{"formula": "Cr (298 K)", "source": "experimental", "heat capacity [J/(mol K)]": 23.35}
{"formula": "Re (mean over the range, 273 to 373 K)", "source": "experimental", "heat capacity [J/(mol K)]": 26.1}
{"formula": "UN (298 K)", "source": "experimental", "heat capacity [J/(mol K)]": 48}
{"formula": "SiO2 (amorphous, vitreous, type I, water-free, 298 K)", "source": "experimental", "heat capacity [J/(mol K)]": 44.5}
{"formula": "ZnWO4 (298 K)", "source": "experimental", "heat capacity [J/(mol K)]": 125.5}
{"formula": "Tl3AsSe3 (hexagonal)", "source": "experimental", "heat capacity [J/(mol K)]": 176}
{"formula": "CuFeS2 (chalcopyrite, 292 to 323 K)", "source": "experimental", "heat capacity [J/(mol K)]": 100}
{"formula": "Cu (99.9% commercial copper)", "source": "experimental", "heat capacity [J/(mol K)]": 24}
{"formula": "MnSiO3 (rhodonite, 298 K)", "source": "experimental", "heat capacity [J/(mol K)]": 86.44}
{"formula": "FeBr2 (298.15 K)", "source": "experimental", "heat capacity [J/(mol K)]": 80.24}
{"formula": "Tl (hexagonal, 298 K)", "source": "experimental", "heat capacity [J/(mol K)]": 26.4}
{"formula": "P (white (yellow) phosphorus, 298 K)", "source": "experimental", "heat capacity [J/(mol K)]": 23.22}